As measured, V (Im-3m, bcc) is found to have a Poisson's ratio of 0.36.

As measured, Zr0.92Y0.16O2.08 (Fm-3m, fluorite, Hill average of single-crystal elastic constants, 298 K) is found to have a Poisson's ratio of 0.313.

As measured, Ni (polycrystal, nanocrystalline electrodeposit, grain size 30 nm, quasi-isotropic) is found to have a Poisson's ratio of 0.3115.

CaF2 (polycrystal, cubic, isotropic average from single-crystal data, 293 K) was studied experimentally, and its Poisson's ratio equals 0.29.

Li4SiO4 (polycrystal, 10% porosity, 293 K) was studied experimentally, and its Poisson's ratio equals 0.24.

Ag (polycrystal, 298 K) was studied experimentally, and its Poisson's ratio equals 0.36.

Pt (annealed, 473 K) was studied experimentally, and its Poisson's ratio equals 0.389.

As measured, SnO2 (polycrystal, 293 K) is found to have a Poisson's ratio of 0.291.

As measured, CaCO3 (calcite) is found to have a Poisson's ratio of 0.26.

CsI (polycrystal, cubic, 293 K) was studied experimentally, and its Poisson's ratio equals 0.27.

As measured, Ti (annealed, 298 K) is found to have a Poisson's ratio of 0.34.

Al6Si2O13 (ceramic, mullite, 96.5% dense, 298 K) was studied experimentally, and its Poisson's ratio equals 0.269.

C (Fd-3m, film, diamond, nanocrystalline CVD diamond) was studied experimentally, and its Poisson's ratio equals 0.07.

As measured, Ar (fcc, load along [110], transverse strain along [1-10]; from measured elastic constants, along [110], 82.3 K) is found to have a Poisson's ratio of -0.083.

As measured, U (α, sigma13, transverse strain along [001], along [100]) is found to have a Poisson's ratio of -0.017.

As measured, Mg (isotropic aggregate, 293 K) is found to have a Poisson's ratio of 0.291.

As measured, Ta is found to have a Poisson's ratio of 0.35.

Al (cast) was studied experimentally, and its Poisson's ratio equals 0.33.

As measured, NdB6 (equals c12/(c11+c12), not polycrystal average, along [100], 200 K) is found to have a Poisson's ratio of 0.134.

Sr (Fm-3m, fcc) was studied experimentally, and its Poisson's ratio equals 0.284.

SiC (ceramic, α (mainly 6H), pressureless sintered with B, residual graphite, density 3.163 g/cm3) was studied experimentally, and its Poisson's ratio equals 0.16.

As measured, Cu (oxygen-free copper, 293 K) is found to have a Poisson's ratio of 0.34.

As measured, SiO2 (amorphous, vitreous silica, under 100 ppm water, 473 K) is found to have a Poisson's ratio of 0.173.

Bi2S2.91Cl0.09 (polycrystal, orthorhombic, >90% dense, textured, 298 K) was studied experimentally, and its Poisson's ratio equals 0.19.